Reported measurements

formula	density (lab-measured) [g/cm³]
NaBePO4 (beryllonite)	2.83
Cu2ZnGeS4 (orthorhombic, experimental density)	4.34
GdB6	5.3
Sr3NbGa3Si2O14 (langasite type, 298 K)	4.65
CsMoO2F3 (powder, X-ray density)	4.21
Nb5Si3 (β, tetragonal)	7.2
Sn (polycrystal, cast, specific gravity)	7.29
FeSi	6.17
Pu2S3 (γ)	8.41
CaAl2Si2O8 (anorthite, given as specific gravity)	2.765
Sr (listed as specific gravity)	2.6
Rh (cubic)	12.4
Na2PdO3 (C2/c, monoclinic, Li2MnO3 type, X-ray density)	5
Bi	9.836
Pr0.69B6 (metal-deficient limit of homogeneity range)	3.95
BP (cubic, theoretical density)	2.97